Measured properties

formula	melting point (experimental) [°C]
ZrCl4 (sublimes at 311 C)	438
La (Im-3m, bcc)	920